Experimental results

composition, source, unit cell
RbSm(SO4)2(H2O)4 (powder), measured, "a = 6.545 Å, b = 18.942 Å, c = 8.718 Å"
"CuBr2(NH3)2 (β, cubic)", measured, a = 4.068 Å
Ca3Be2(PO4)2(PO3OH)2(H2O)4 (parafransoletite), measured, "a = 7.327 Å, b = 7.696 Å, c = 7.061 Å"
"TiNi3 (P63/mmc, D0_24)", measured, "a = 5.1 Å, c = 8.31 Å"
"TmN (Fm-3m, NaCl type)", measured, a = 4.809 Å
"Al3Sc (Pm-3m, L12)", measured, a = 4.106 Å
LiZnNbO4 (spinel), measured, "a = 6.082 Å, c = 8.403 Å"
UO3(H2O) (β), measured, "a = 5.638 Å, b = 6.273 Å, c = 9.925 Å"
"AlN (P63mc, powder, wurtzite, ultrafine powder, 298 K)", measured, "a = 3.11 Å, c = 4.98 Å"
"V4O7 (triclinic Magnéli phase, A-1 cell setting, 298 K)", measured, "a = 5.509 Å, b = 7.008 Å, c = 12.256 Å"
"Mg(OH)1.5Cl0.5 (P-3m1, C6 type)", measured, "a = 3.25 Å, c = 5.75 Å"
"FeCl3 (R-3, BiI3 type, 4 K)", measured, "a = 6.065 Å, c = 17.44 Å"
"BaIrO3 (9R, refined composition BaIrO2.94)", measured, "a = 9.999 Å, b = 5.749 Å, c = 15.171 Å"
"Ta2GaC (P63/mmc, Cr2AlC type)", measured, c = 13.57 Å
"IrB1.1 (I41/amd, α-ThSi2 type, approximate composition)", measured, "a = 2.81 Å, c = 10.26 Å"
SiO2 (fibrous silica), measured, "a = 4.7 Å, b = 5.2 Å, c = 8.4 Å"